Measured properties

BaO2(H2O)8 (298 K) | measured | formation enthalpy -718.6 kcal/mol